Laboratory data

## C (graphite, along c, 298 K)
Lab-measured results
Young's modulus: 36.5 GPa

## Zr0.87Ce0.13O2 (P42/nmc, ceramic, tetragonal, 95% dense)
Lab-measured results
Young's modulus: 168.53 GPa

## As2Se3 (amorphous)
Lab-measured results
Young's modulus: 18.3 GPa

## Mg2Al4Si5O18 (ceramic, cordierite, high-density grade, zero open porosity)
Lab-measured results
Young's modulus: 118 GPa